| formula | optical gap [eV], measured |
|---|---|
| DyMn2O5 (polycrystal, onset of optical conductivity, infrared reflectivity, 298 K) | 1.78 |